Reported measurements

compound & method & formation enthalpy [kJ/mol] \\
\hline
P4S9 (P21/c, 298 K) & experiment & -292 \\